Experimental results

compound	activation energy of diffusion (experimental) [eV]
Si (high-temperature H diffusion, rounded value, for H)	0.5
Zn (basal-plane jump component only, extracted from total, for Zn, in the basal plane)	1.019
Pb0.965Sn0.035 (for Pb)	0.87
Ni (polycrystal, within the grain (volume diffusion), for Sn)	2.5151
Si (neutral-vacancy term, intrinsic, for In)	3.5
Fe (α, 0.7-3.0 at% Ti, for Ti, 1348 to 1498 K)	2.5703
Ni (for Ni, 1143 to 1523 K)	2.88
Mg2SiO4 (MgSiO3 buffered, for Mg, along [010], 1373 to 1658 K)	3.88
Ge (intrinsic, for Ge, 1039 to 1201 K)	2.97
Si (isolated interstitial oxygen, without hydrogen enhancement, for O)	2.6
CoCr2O4 (Fd-3m, spinel, 60Co tracer, for Co)	2.22
AlSb (for Zn)	1.93